Laboratory data

As measured, InSb (Immm, P3 (Immm), to site-disordered bcc via intermediate phase, onset, 298 K) is found to have a transition pressure of 21 GPa.
As measured, Ga (I4/mmm, Ga-III (tI2-In type), to fcc Ga-IV, 298 K) is found to have a transition pressure of 120 GPa.
Se (to bco structure) was studied experimentally, and its transition pressure equals 28 GPa.
As measured, Si (simple hexagonal, to monoclinic phase, on pressure increase, 298 K) is found to have a transition pressure of 38 GPa.
GaN (P63mc, wurtzite, to rocksalt or NiAs structure, approximate) was studied experimentally, and its transition pressure equals 50 GPa.
FeF2 (P42/mnm, rutile, to CaF2 type, coordination 6 to 8) was studied experimentally, and its transition pressure equals 4.5 GPa.
As measured, HfO2 (ortho I, to cotunnite-type ortho II, on compression, kinetically hindered, 298 K) is found to have a transition pressure of 26 GPa.
H2 (III, to phase IV, reversible, 300 K) was studied experimentally, and its transition pressure equals 220 GPa.
AlN (P63mc, wurtzite, to rock salt, 1800 K) was studied experimentally, and its transition pressure equals 16 GPa.
P (orthorhombic, to As-type rhombohedral, 298 K) was studied experimentally, and its transition pressure equals 5.5 GPa.
Mg(BH4)2 (irreversible, to unidentified structure) was studied experimentally, and its transition pressure equals 3.4 GPa.
TlNO3 (I, to phase II, 442.4 K) was studied experimentally, and its transition pressure equals 0.29 GPa.
Cs (Fm-3m, β′ (fcc, Cu type), to γ, tI4) was studied experimentally, and its transition pressure equals 4.3 GPa.
NH4NO3 (III, to phase II, 348.3 K) was studied experimentally, and its transition pressure equals 0.039 GPa.
Pr (distorted fcc, to alpha-U structure, approximate) was studied experimentally, and its transition pressure equals 20 GPa.
As measured, Fe2TiO4 (tetragonal spinel, to CaTi2O4-type (Cmcm), 298 K) is found to have a transition pressure of 12 GPa.